[experimental] S (rhombic, 294 K): thermal conductivity = 0.277 W/(m K)
[experimental] Nb4AlC3 (413 MAX phase, 298 K): thermal conductivity = 13.5 W/(m K)